## Be
Lab-measured results
linear thermal expansion coefficient: 11.6 10⁻⁶/K

## HfC (cubic face-centered, 293 to 2073 K)
Lab-measured results
linear thermal expansion coefficient: 6.06 10⁻⁶/K